Measured properties

According to lab measurements, CdS (approximate) has an exciton binding energy of 30 meV. According to lab measurements, TlCl (Pm-3m, CsCl type, indirect X6+ x R6- exciton, from 1s-2s separation, 4.2 K) has an exciton binding energy of 23 meV. In the laboratory, WSe2 (monolayer, on epitaxial graphene) shows an exciton binding energy of 220 meV. According to lab measurements, GaAs (Mott-Wannier exciton) has an exciton binding energy of 4.2 meV. According to lab measurements, ZnSe (direct exciton) has an exciton binding energy of 18.7 meV. According to lab measurements, CuCl has an exciton binding energy of 213 meV. In the laboratory, SiC (P63mc, 4H, approximate value) shows an exciton binding energy of 21 meV. According to lab measurements, PbI2 (2H, ground-state exciton, derived with hydrogenic model) has an exciton binding energy of 63 meV. In the laboratory, CuInS2 (free exciton A, In-rich p-type) shows an exciton binding energy of 20 meV. In the laboratory, GaP (indirect exciton, 1.5 K) shows an exciton binding energy of 24 meV. According to lab measurements, Cu2O (yellow series) has an exciton binding energy of 96.8 meV. According to lab measurements, C (Fd-3m, diamond, indirect exciton, approximate) has an exciton binding energy of 80 meV. According to lab measurements, Si (free exciton, low temperature) has an exciton binding energy of 14 meV. According to lab measurements, CdTe has an exciton binding energy of 11 meV. In the laboratory, ZnO (P63mc, wurtzite, approximate value) shows an exciton binding energy of 60 meV. In the laboratory, ZnS shows an exciton binding energy of 40 meV. According to lab measurements, GaN (P63mc, wurtzite, A exciton) has an exciton binding energy of 25.3 meV. In the laboratory, CdS (A exciton, approximate) shows an exciton binding energy of 30 meV.